Experimental results

- Zn2(AsO4)(OH) (adamite, orthorhombic, 288 K): density (experimental) 4.475 g/cm³
- Pb5(CrO4)2(PO4)2(H2O) (P21/m, embreyite): density (experimental) 6.45 g/cm³